Measured properties

SiO2 (amorphous, at 2200 nm) by measurement -> refractive index 1.43
Ta2O5 (film, sol-gel dip coating, visible) by measurement -> refractive index 2.1
Ba2NaNb5O15 (in the basal plane) by measurement -> refractive index 2.32
NH4In(SO4)2(H2O)12 (at 718 nm, alum, 290 to 294 K) by measurement -> refractive index 1.4619
K2S3O6 (Pnma, at 589 nm, K5_1 type, least principal value) by measurement -> refractive index 1.4934
N2H4(HN3) (at 589 nm, solid, least principal value) by measurement -> refractive index 1.53
NaNO3 (R-3c, at 527 nm, calcite type, in the basal plane, 290 K) by measurement -> refractive index 1.5954
Mg3(PO4)2 (at 589 nm, farringtonite, middle principal value) by measurement -> refractive index 1.544
CaSiO3 (at 589 nm, wollastonite, single value listed) by measurement -> refractive index 1.63
LiNbO3 (5% MgO-doped, along c) by measurement -> refractive index 2.1463
H2UO2(SO4)2(H2O)5 (at 589 nm, middle principal value) by measurement -> refractive index 1.586
KNbO3 (at 2000 nm, orthorhombic, middle principal value) by measurement -> refractive index 2.1832
CdS (at 633 nm, uniaxial crystal, along c) by measurement -> refractive index 2.477
Cu (film, at 1938 nm) by measurement -> refractive index 1.09
Li2SiO3 (Cmc21, at 589 nm, least principal value) by measurement -> refractive index 1.584
Si by measurement -> refractive index 3.446
Mn2Al3Si5AlO18 (at 589 nm, cordierite, middle principal value) by measurement -> refractive index 1.558
PbSO4 (at 589 nm, middle principal value) by measurement -> refractive index 1.8832
KH2PO4 (at 1529.53 nm, tetragonal, along c) by measurement -> refractive index 1.4551
Ca4(Si6O15)(OH)2(H2O)3 (at 589 nm, gyrolite) by measurement -> refractive index 1.549
Na2S2O3(H2O)5 (at 589 nm, monoclinic, anisotropic crystal) by measurement -> refractive index 1.5079
Na3Fe(SO4)3(H2O)3 (at 589 nm, ferrinatrite) by measurement -> refractive index 1.556
KCl (at 23000 nm) by measurement -> refractive index 1.36
TiO2 (at 589 nm, brookite, least principal value) by measurement -> refractive index 2.58
FeSn(OH)6 (at 589 nm, natanite) by measurement -> refractive index 1.755
NH4H2PO4 (at 600 nm, in the basal plane) by measurement -> refractive index 1.524
Rb2MnF6 (P63mc, hexagonal, K2MnF6 type, approximate, mean of weakly birefringent crystal) by measurement -> refractive index 1.5
CaMgPO4F (C2/c, at 589 nm, isokite, greatest principal value) by measurement -> refractive index 1.614
SiO2 (at 589 nm, cristobalite, single listed index) by measurement -> refractive index 1.49
NaI (Tl-doped scintillator) by measurement -> refractive index 1.78
NaF (at 200 nm) by measurement -> refractive index 1.383
SiC (α, along c, 298 K) by measurement -> refractive index 2.697